- Rb2FeF5 (powder, relative to iron metal at room temperature, for Fe, 300 K): isomer shift (lab-measured) 0.42 mm/s
- KFe(SO4)2 (powder, yavapaiite, relative to alpha-Fe; natural mineral, for Fe, 77 K): isomer shift (lab-measured) 0.57 mm/s